## Se80Te20 (amorphous, film, Tauc plot, 298 K)
Measured results
optical gap: 1.48 eV

## ZnTiO3 (powder, cubic, direct Tauc plot, phase assigned within multiphase powder, diffuse reflectance Tauc plot)
Measured results
optical gap: 3.36 eV

## Cr2O3 (film, electron-beam evaporated, substrate at 300 C)
Measured results
optical gap: 2.86 eV

## Ag0.5In0.5ZnS2 (solid solution of ZnS and AgInS2)
Measured results
optical gap: 1.95 eV

## ZnO (P63mc, film, wurtzite, doped with 0.89 at.% V, sputtered at 350 C, transmittance and reflectance)
Measured results
optical gap: 3.47 eV

## ZnO (P63mc, film, wurtzite, sol-gel, solution 2, preheated 300 C, annealed 600 C, optical transmittance)
Measured results
optical gap: 3.27 eV

## CdS (from absorption edge at 520 nm)
Measured results
optical gap: 2.4 eV

## Si0.857H0.143 (amorphous, film, a-Si:H, 14.3 at.% H, sputtered at 200 W, PPES)
Measured results
optical gap: 1.7 eV

## Mg0.95Co0.05TiO3 (film, approximate, sputtered film)
Measured results
optical gap: 4.16 eV

## TiO2 (P42/mnm, film, rutile, treated in argon and O2)
Measured results
optical gap: 3.0 eV

## La0.8Ca0.2Cr0.9Co0.1O3 (direct-gap Tauc extrapolation, UV-visible absorption)
Measured results
optical gap: 2.44 eV

## Bi1.95La1.05TiNbO9 (film)
Measured results
optical gap: 3.53 eV

## NiO (film, 4 nm thick, DC sputtered at 16.67% O2, unannealed, UV-Vis-NIR spectrophotometry, 298 K)
Measured results
optical gap: 4.15 eV

## ZnS (film, SILAR film 60-70 nm thick)
Measured results
optical gap: 3.67 eV

## ZnSe (film, cubic, layer in ZnSe/CdS bilayer film, optical absorption)
Measured results
optical gap: 2.6 eV

## Sb2Se3 (film, deposited at 400 C source temperature, transmission, 298 K)
Measured results
optical gap: 1.14 eV

## Si0.861H0.139 (amorphous, film, a-Si:H, 13.9% H, LPCVD at 420 C, Tauc plot)
Measured results
optical gap: 1.73 eV

## Pb4SCl6 (Imm2, reflection spectra)
Measured results
optical gap: 2.5 eV

## TiO2 (P42/mnm, powder, rutile, indirect allowed Tauc plot, Kubelka-Munk, submicron particles, diffuse reflectance Tauc plot)
Measured results
optical gap: 2.95 eV

## H0.68Ti1.83O4 (undoped protonated layered titanate, approximate, UV-vis absorption)
Measured results
optical gap: 3.47 eV

## OsS2 (direct, 300 K)
Measured results
optical gap: 2.0 eV

## AgBr (mostly optical gaps, may exceed electronic gap)
Measured results
optical gap: 2.8 eV

## MgO (bulk)
Measured results
optical gap: 7.8 eV

## As50Se50 (amorphous, glass; edge at 15% transmission, 0.178 cm thick (absorption about 8 cm-1), optical transmission, 298 K)
Measured results
optical gap: 1.55 eV

## Al0.78Ga0.22N (film, heavily Si-doped, band-to-band excitation peak, photoluminescence excitation, 298 K)
Measured results
optical gap: 5.2 eV

## CdTe (film, cubic, GCT post-growth treated, 20 ppm I in bath, optical absorption, 298 K)
Measured results
optical gap: 1.48 eV

## ZnO (film, 3% Al doped, transmittance fit)
Measured results
optical gap: 3.18 eV

## ZnS (film, Mn-doped, direct, mixed zincblende-wurtzite, mostly wurtzite, deposited at 450 C, Tauc plot)
Measured results
optical gap: 3.5 eV

## SbSI (bulk, light polarised along [001], along c, 301 K)
Measured results
optical gap: 1.82 eV

## Zn0.97Cr0.01Co0.02O (film, direct, nominal doping 1% Cr, 2% Co, Tauc plot)
Measured results
optical gap: 3.12 eV

## K2Fe4O7 (powder, hexagonal, from absorption edge wavelength, diffuse reflectance)
Measured results
optical gap: 1.44 eV

## Cs0.68Ti1.83O4 (powder, undoped layered titanate, approximate value, UV-vis absorption)
Measured results
optical gap: 3.62 eV